Table 4. Band-gap energy of some solids
Material	$E_g$ (eV)
BaMo₆Se₈	0
molybdenum diarsenide (MoAs₂)	0
Mo₆Te₈	0
molybdenum monocarbide	0